NpS | measured | Curie-Weiss temperature -35 K
EuS0.988Cl0.012 (Fm-3m, rock-salt) | measured | Curie-Weiss temperature 58 K
HoP | measured | Curie-Weiss temperature 6 K
TiBe1.5Cu0.5 (fit between 35 and 120 K) | measured | Curie-Weiss temperature 27 K
GdPd3 (Pm-3m, AuCu3 type) | measured | Curie-Weiss temperature 3 K
KFe3(SO4)2(OH)6 (jarosite) | measured | Curie-Weiss temperature -828 K
Au0.943Mn0.057 (annealed spin-glass alloy, Curie-Weiss fit between T0 and 2T0) | measured | Curie-Weiss temperature 7 K
ErCu6Al6 (I4/mmm, ThMn12 type) | measured | Curie-Weiss temperature -3 K
YbCo2Zn18.8Ga1.2 (fitted above 100 K, along [111]) | measured | Curie-Weiss temperature -13 K
Gd0.9Rh4Sb10.2Sn1.8 (Im-3, filled skutterudite, fitted over 100-200 K) | measured | Curie-Weiss temperature -16 K
NdScO3 | measured | Curie-Weiss temperature -32 K
VBr3 | measured | Curie-Weiss temperature -20 K
CeSi (Pnma, FeB type) | measured | Curie-Weiss temperature -7 K
FeSiO3 (orthoferrosilite) | measured | Curie-Weiss temperature 30 K
Co0.2Zn0.8Al2O4 (Fd-3m, spinel) | measured | Curie-Weiss temperature 12 K
Y2Mo2O7 (Fd-3m, polycrystal, pyrochlore, approximate, fit 300 to 1000 K) | measured | Curie-Weiss temperature -200 K
NaFe3(SO4)2(OH)6 (R-3m, jarosite) | measured | Curie-Weiss temperature -825 K
Fe2MnSi (Fm-3m, L2_1) | measured | Curie-Weiss temperature 238 K
ErVO3 (distorted perovskite, annealed sample) | measured | Curie-Weiss temperature -22 K
ErAl1.9Ni0.1 | measured | Curie-Weiss temperature 16 K
GdRu4P12 (Im-3, filled skutterudite) | measured | Curie-Weiss temperature 23 K
Tb0.1Y0.9Ni2B2C (in the basal plane) | measured | Curie-Weiss temperature 15 K
CeNi2Cu3 (fit above about 50 K, Pauli term subtracted) | measured | Curie-Weiss temperature -30 K
Rh2MnIn (B2 (disordered Heusler)) | measured | Curie-Weiss temperature 81 K